Task: give the experimental result for SiC (liquid metal, with Au, 1423 K).
Answer: work of adhesion 0.26 J/m²

Task: give the experimental result for ZrO2 (ceramic, liquid Si, helium atmosphere, with Si, 1723 K).
Answer: work of adhesion 0.65 J/m²

Q: What work of adhesion has been measured for SiO2 (liquid metal, in Ar, with Co, 1803 K)?
A: 0.901 J/m².